Measurements on Tl (P63/mmc, hcp) yield a shear modulus of 2.75 GPa.
By experiment, one obtains for MnO (manganosite, Hill average from single-crystal moduli, 298 K) a shear modulus of 68.1 GPa.
By experiment, one obtains for Sn (β, torsion modulus, rod axis along given direction, along 45.7 deg from c in the type II prism plane) a shear modulus of 17.85 GPa.
By experiment, one obtains for Fe2SiO4 (fayalite (olivine), isotropic average from single-crystal moduli, 298 K) a shear modulus of 50.7 GPa.
Measurements on Fe (Im-3m, bcc, along [111], 298 K) yield a shear modulus of 59 GPa.
By experiment, one obtains for EuF2 (Fm-3m, fluorite, Hill average, 300 K) a shear modulus of 30.81 GPa.
By experiment, one obtains for NaCl (single-crystal shear modulus) a shear modulus of 12.8 GPa.
By experiment, one obtains for Cu (shear on (111) plane, along [11-2]) a shear modulus of 30.8 GPa.
By experiment, one obtains for W a shear modulus of 150 GPa.
Measurements on Sb yield a shear modulus of 20 GPa.
By experiment, one obtains for Zr a shear modulus of 35 GPa.
Measurements on MgSiO3 (polycrystal, bridgmanite (perovskite), 298 K) yield a shear modulus of 175 GPa.